compound, source, breakdown field [MV/cm]
"SiC (4H, approximate)", measured, 2.2
"Al2O3 (ceramic, 96% purity)", measured, 0.083
"ThO2 (film, RF sputtered film)", measured, 1
"Al2O3 (amorphous, film, nominal AlxOy, solution-processed with deep UV at 150 °C)", measured, 4.1